Measured properties

CuGdPbS3 (calculated from lattice parameters) | experimental | density 6.65 g/cm³
PbCrO4 (crocoite, mineral, from specific gravity) | experimental | density 6 g/cm³
Pt12Si5 (I4/m, β, Ni12P5 type) | experimental | density 16.11 g/cm³
NiSbS (P213, ullmannite, calculated from unit cell) | experimental | density 6.793 g/cm³